Experiment gives Sr (298 K) a standard entropy of 55 J/(mol K).
Experiment gives Cr2O3 (escolaite, 298.15 K) a standard entropy of 81 J/(mol K).
Experiment gives MnF3 (C2/c, 298 K) a standard entropy of 97 J/(mol K).
Experiment gives CoAs (modderite, 298.15 K) a standard entropy of 59 J/(mol K).